Cd3As2 was studied experimentally, and its melting point equals 721 °C. As measured, NaI is found to have a melting point of 662 °C. As measured, Zn(NH3)2Cl2 is found to have a melting point of 210.8 °C. VOBr3 was studied experimentally, and its melting point equals -59 °C. MnS (α, cubic) was studied experimentally, and its melting point equals 1610 °C. As measured, Be (approximate value) is found to have a melting point of 1300 °C. As measured, AgI (α (bcc iodine lattice)) is found to have a melting point of 552 °C. (LiCl)3(LiOH)2 was studied experimentally, and its melting point equals 315 °C. CaCl2(H2O)6 (hexagonal, incongruent, decomposes to tetrahydrate at 30 C) was studied experimentally, and its melting point equals 29.92 °C. CrCl3(H2O)6 (monoclinic) was studied experimentally, and its melting point equals 83 °C. As measured, Pb5(VO4)3Cl (chlorovanadinite) is found to have a melting point of 990 °C. As measured, Cu2CdGeTe4 (tetragonal, incongruent) is found to have a melting point of 532 °C. As measured, Si(SiCl3)3(Si2Cl5) is found to have a melting point of 320 °C. As measured, U is found to have a melting point of 1132 °C. As measured, K(NO2)0.14(NO3)0.86 (solid solution at melting-curve minimum) is found to have a melting point of 320 °C. As measured, CaCl2(H2O)6 (trigonal, loses water at 30 C) is found to have a melting point of 29.92 °C. ZrBr4 (under 15 atm) was studied experimentally, and its melting point equals 450 °C. As measured, K2CO3 is found to have a melting point of 895 °C. As measured, Al(PO3)3 (meta) is found to have a melting point of 1525 °C. As measured, VCl2 (hexagonal) is found to have a melting point of 1350 °C. As measured, Cs2ZnCl4 is found to have a melting point of 601 °C. As measured, NaBr(H2O)2 is found to have a melting point of 51 °C. As measured, K2(NO3)(OH) is found to have a melting point of 235 °C. CeGa (incongruent) was studied experimentally, and its melting point equals 955 °C.